B4C (ceramic, isotopic 10B and 12C, 96% dense, 360 K) | lab-measured | thermal conductivity 15.6 W/(m K)
Fe0.894Cr0.100Mo0.006 (polycrystal, bcc, smoothed by linear fit, 360 K) | lab-measured | thermal conductivity 32.03 W/(m K)
ZrB2 (ceramic, hot-pressed at 1800 °C, no additive, 1073 K) | lab-measured | thermal conductivity 50.2 W/(m K)
Cd (473 K) | lab-measured | thermal conductivity 99 W/(m K)